Reported measurements

- Cs3Ho2Cl9 (R-3c, powder, Cs3Tl2Cl9 type): unit cell (measured) a = 13.05 Å, c = 18.32 Å
- MnFe2O4 (Fd-3m, partly inverse spinel, inversion parameter 0.10): unit cell (measured) a = 8.51 Å
- NaOH (α, anti-TlI type, 297 K): unit cell (measured) a = 3.4 Å, b = 11.38 Å, c = 3.4 Å
- Ca2P2O7(H2O)2 (triclinic): unit cell (measured) a = 7.37 Å, b = 8.29 Å, c = 6.69 Å